[measured] PbMoO4 (wulfenite, tetragonal, given as specific gravity): density = 6.78 g/cm³
[measured] Sr3Al12Pr10Si18O18N36 (cubic, calculated from lattice parameter): density = 4.602 g/cm³
[measured] H2O (C2/c, ice V, high-pressure phase held at 1 atm, 98 K): density = 1.23 g/cm³
[measured] Na2SO4 (thenardite): density = 2.6 g/cm³
[measured] Na2H2P2O7(H2O)6: density = 1.848 g/cm³
[measured] CaS (Fm-3m, NaCl type): density = 2.61 g/cm³
[measured] S (orthorhombic F, 298 K): density = 2.08 g/cm³
[measured] U (orthorhombic, theoretical density, 298 K): density = 19.05 g/cm³
[measured] C (amorphous, film, diamond-like carbon, filtered arc, 100 V negative bias, 50% sp3): density = 2.75 g/cm³
[measured] NaTaO3: density = 7.127 g/cm³
[measured] Bi4Te2S (R-3m, joseite B, natural mineral): density = 8.3 g/cm³
[measured] C60 (fcc, 300 K): density = 1.682 g/cm³
[measured] Hg2I2: density = 7.64 g/cm³
[measured] SiB6: density = 2.43 g/cm³
[measured] Fe3Si (Fm-3m, gupeiite): density = 7.15 g/cm³
[measured] Pb(Fe2Cu)(SO4)2(OH)6 (beaverite-(Cu), X-ray density): density = 4.208 g/cm³